- BaSi2 (orthorhombic BaSi2 type): unit cell (measured) c = 11.53 Å